Measured properties

Experiments find that FeS (P4/nmm, anti-PbO type) has a superconducting temperature of 4.5 K.
Experiment gives BaFe1.8Co0.2As2 (uniform region, at 10% of normal-state resistance) a superconducting temperature of 22.1 K.
Experiments find that (Nb0.95V0.05)3Au (Pm-3n, Cr3Si type) has a superconducting temperature of 8.4 K.
Experiments find that Ta0.25V0.75 (Im-3m, A2) has a superconducting temperature of 2.8 K.
Experiments find that Tl1.47Ba1.8La0.2CuO5.32 (polycrystal, as quenched) has a superconducting temperature of 64 K.
Experiment gives PdH0.85 a superconducting temperature of 2.1 K.
Experiment gives YBa2Cu3O7 (film, c-axis CVD film on SrTiO3, offset of transition) a superconducting temperature of 89 K.
Experiment gives Be (film, heavily disordered, vapor quenched onto substrate below 6 K) a superconducting temperature of 8.6 K.
Experiments find that La1.85Sr0.15CuO4 (polycrystal, approximate, 95% dense sintered) has a superconducting temperature of 35 K.
Experiment gives Y0.97Er0.03Rh4B4 a superconducting temperature of 10.36 K.
Experiment gives Cu3.3Mo6S8 (low-temperature modification, high copper limit) a superconducting temperature of 4 K.
Experiment gives Nb0.70Ta0.30 a superconducting temperature of 6.9 K.
Experiment gives TlBa2Ca0.6Y0.4Cu2O7 (ceramic) a superconducting temperature of 98 K.
Experiments find that Re2Y has a superconducting temperature of 1.83 K.
Experiment gives UBe13 (approximate, zero field) a superconducting temperature of 0.9 K.
Experiment gives LaFePO a superconducting temperature of 7.4 K.
Experiments find that CIr2Mo3 (face-centred cubic (cF*)) has a superconducting temperature of 1.8 K.
Experiment gives Y0.5Sc0.5Ba2Cu3O7 (approximate; oxygen content 7-delta, delta unspecified; single-phase nature disputed) a superconducting temperature of 89 K.
Experiment gives La0.85Y0.15 (P63/mmc, dhcp) a superconducting temperature of 2.7 K.
Experiments find that Cd0.4Hg0.6 has a superconducting temperature of 1.92 K.
Experiment gives Cu1.8Mo6S8 (triclinic, approximate value) a superconducting temperature of 11 K.
Experiment gives Be (film, approximate, depends on film formation temperature) a superconducting temperature of 6 K.
Experiment gives EuRbFe4As4 (P4/mmm, 1144) a superconducting temperature of 36 K.
Experiments find that Y0.5Tm0.5Ba2Cu3O7 has a superconducting temperature of 96 K.